Reported measurements

Experiment gives K3Fe(CN)6 (298 K) a standard entropy of 426 J/(mol K).